Experimental results

Researchers measured Mg0.2Mn0.8WO4 (for Mn) and found that its effective paramagnetic moment is 6 μB.

Researchers measured CoGa2O4 (Fd-3m, spinel, quenched from 1073 K, for Co) and found that its effective paramagnetic moment is 5 μB.